Reported measurements

| formula | heat of fusion [kJ/mol], measured |
|---|---|
| SrI2 | 20 |
| Br2 (solid) | 11 |
| CaCl2 | 28 |
| NH3(H2O) (solid) | 6.6 |
| Hg (R-3m, α-Hg) | 2.3 |
| CaCl2(H2O)6 (incongruent melting) | 37 |
| Hg (solid) | 2.3 |
| NH3 (solid) | 6 |
| H2O (ice) | 6.1 |
| Ge (diamond) | 35 |
| SnCl2 | 15 |
| Xe (solid, at triple point) | 2.3 |
| H3PO4 (monoclinic) | 13 |
| InI | 17 |
| CaTiSiO5 (sphene) | 124 |
| Rb2CO3 | 30 |
| GaSb | 61 |
| Li | 3.1 |
| Ba | 7.7 |
| HI | 2.8 |
| Cd | 6.4 |
| BeAl2O4 (chrysoberyl) | 176 |
| P4O6 | 14 |
| Y (β) | 11 |